Measured properties

V3Ga (Pm-3n, Cr3Si type) | measured | unit cell a = 4.83 Å